As measured, Pd (ideal, residual resistivity subtracted, 295 K) is found to have a resistivity of 11 μΩ cm.
As measured, Ca (conductivity, high purity, 300 K) is found to have a resistivity of 3.2 μΩ cm.
VN0.87 (300 K) was studied experimentally, and its resistivity equals 77 μΩ cm.
Cu (bulk reference value) was studied experimentally, and its resistivity equals 1.7 μΩ cm.